composition	refractive index (experimental)
GaAs0.75P0.25 (polycrystal, at 2070 nm, Se- or Te-doped, n~1e18 cm-3, 300 K)	3.24
HBO2 (at 589 nm)	1.62
MgCO3(H2O)3 (at 589 nm, nesquehonite, anisotropic crystal)	1.501
ZnSe (extrapolated to infinite wavelength)	2.429